| compound | surface energy [J/m²], measured |
|---|---|
| KAl2(AlSi3O10)(OH)2 (muscovite, in vacuum) | 5 |
| CaF2 (fracture surface energy, in liquid nitrogen, 77 K) | 0.5 |
| Si (fracture surface energy of cleavage plane, in liquid nitrogen, 77 K) | 1.8 |
| NaCl (Fm-3m, (100) face, halite) | 0.3 |
| SiO2 ((-1011) face, quartz, 77 K) | 0.5 |
| CaCO3 (calcite, natural crystal, cleavage plane, 77 K) | 0.23 |
| CaCO3 (R-3c, (10-11) face, calcite, fracture surface energy, may include dissipation, 293 K) | 0.35 |
| Al2O3 ((10-14) face, 1673 K) | 0.759 |